Reported measurements

compound	piezoelectric coefficient d33 (experimental) [pC/N]
Na0.45Bi0.475K0.025Ba0.05TiO3 (ceramic, poled, BaTiO3 added as nanowires, 298 K)	172
PbZn0.3067Nb0.6133Ti0.08O3 (rhombohedral, approximate, highest reported, poled near-morphotropic crystal, field-induced strain, along [001])	2500
Bi0.83Sm0.17FeO3 (film, approximate, effective high-field value, 200 nm epitaxial film on SrRuO3-buffered (001) SrTiO3)	55
Bi4Ti2.92W0.04Ta0.04O12 (ceramic, 298 K)	21
Pb(Mg0.3333Nb0.6667)0.7Ti0.3O3 (poled along plate thickness, (100) plate, along [100])	1810
BaTiO3 (tetragonal, 298 K)	86
Ca0.95Sm0.05Bi2Nb2O9 (ceramic, Aurivillius, textured 88%, TGG)	23
Pb0.85Ca0.13Sr0.02Ti0.98Fe0.02O3 (ceramic, poled at 6 kV/mm)	84
PbZr0.52Ti0.48O3 (film, direct effect, film clamped on platinized Si)	85
Li2B4O7 (298 K)	20
BaTiO3 (film, direct effect, sputtered film)	12
Pb0.5Ba0.5Nb2O6 (tungsten bronze, near this composition, peak value)	220
Bi0.52Pb0.48Mg0.091Ti0.571Fe0.156Sc0.182O3	328
Pb(Mg0.2233Nb0.4467Ti0.33)O3 (along [110])	590
BaTiO3 (pure, poled; printed only as piezoelectric constant)	191
K0.95Li0.05Ta0.61Nb0.39O3	431